Laboratory data

Ca3Mn1.5Al0.5(SiO4)2(OH)4 (I41/acd, henritermierite) | lab-measured | density 3.4 g/cm³
Cr (initial density of shock-test samples) | lab-measured | density 7.13 g/cm³